Laboratory data

Researchers measured HgTe (F-43m, zinc blende, 300 K) and found that its elastic constant C44 is 21 GPa. Researchers measured MgAl2O4 (298 K) and found that its elastic constant C44 is 153 GPa. When MnF2 (P42/mnm, rutile) is measured, the elastic constant C44 is 31 GPa. Researchers measured Ho (P63/mmc, hcp, 300 K) and found that its elastic constant C44 is 26 GPa. Researchers measured SiO2 (α-quartz, just below alpha-beta transition, 843 K) and found that its elastic constant C44 is 41 GPa. Researchers measured Co (hcp) and found that its elastic constant C44 is 78 GPa. Researchers measured Fe (298 K) and found that its elastic constant C44 is 116 GPa. When (Fe0.36Mg0.61Ca0.02)3Al2Si3O12 (garnet) is measured, the elastic constant C44 is 92 GPa. Researchers measured Mg (P63/mmc, hcp, adiabatic, 300 K) and found that its elastic constant C44 is 16 GPa. Researchers measured ZnS (hexagonal, 293 K) and found that its elastic constant C44 is 29 GPa. When Al2SiO5 (andalusite) is measured, the elastic constant C44 is 100 GPa. When Na (Im-3m, A2, adiabatic, 78 K) is measured, the elastic constant C44 is 5.9 GPa. Researchers measured CsCl (Pm-3m, CsCl type, 298 K) and found that its elastic constant C44 is 8 GPa. When W (298 K) is measured, the elastic constant C44 is 157 GPa. Researchers measured LiIO3 (α, 293 K) and found that its elastic constant C44 is 18 GPa. When NiAl (Pm-3m, B2) is measured, the elastic constant C44 is 112 GPa.